Reported measurements

- Zn (polycrystal, cold-rolled): Young's modulus (experimental) 90.3 GPa
- Y (α): Young's modulus (experimental) 63.5 GPa
- Cu (Poisson's ratio taken as 0.33, along [100]): Young's modulus (experimental) 74 GPa
- C (graphite): Young's modulus (experimental) 8.826 GPa
- SiC (whisker, tensile modulus): Young's modulus (experimental) 480 GPa
- Ti (120 K): Young's modulus (experimental) 127 GPa
- Pd (fcc, 298 K): Young's modulus (experimental) 126 GPa
- Rh: Young's modulus (experimental) 379 GPa
- Re (P63/mmc, hcp): Young's modulus (experimental) 461 GPa
- PbS (polycrystal, cubic, 293 K): Young's modulus (experimental) 84 GPa
- AlN (ceramic, typical sintered body): Young's modulus (experimental) 310 GPa
- Cd (polycrystal, annealed, commercial purity): Young's modulus (experimental) 55.158 GPa
- Hf (298 K): Young's modulus (experimental) 137.29 GPa
- Au (whisker, along whisker axis): Young's modulus (experimental) 76 GPa
- SiC (polycrystal, CVD): Young's modulus (experimental) 461 GPa
- Ti (polycrystal, 293 K): Young's modulus (experimental) 106 GPa
- Be (polycrystal, hot isostatic pressed, grade I-70H): Young's modulus (experimental) 303 GPa
- Si3N4 (polycrystal, typical average value, 298 K): Young's modulus (experimental) 304 GPa
- Co: Young's modulus (experimental) 211 GPa
- SiO2 (amorphous, fused silica, fibre, 298 K): Young's modulus (experimental) 69 GPa
- Al2O3 (ceramic, 96% purity, density 3.8 g/cc): Young's modulus (experimental) 314 GPa
- Pd (polycrystal, annealed, commercial purity): Young's modulus (experimental) 112 GPa
- Fe0.938Si0.062 (3.2% Si by weight, along [111]): Young's modulus (experimental) 283 GPa
- Pt (commercial purity, 298 K): Young's modulus (experimental) 171 GPa
- MgO (derived from single-crystal elastic compliances, along [110], 298 K): Young's modulus (experimental) 316.2 GPa
- Cr2AlC (sample of density 5.1 g/cm3): Young's modulus (experimental) 288 GPa
- YVO4 (Nd-doped): Young's modulus (experimental) 133 GPa
- Al2O3 (ceramic, 99+ wt% commercial sintered alumina, specific density 3.87): Young's modulus (experimental) 382 GPa
- Gd: Young's modulus (experimental) 55.5 GPa
- Re (P63/mmc, hcp, approximate, commercially pure metal, 1366 K): Young's modulus (experimental) 345 GPa
- SiC (whisker): Young's modulus (experimental) 490 GPa
- Cu (film, evaporated film): Young's modulus (experimental) 117 GPa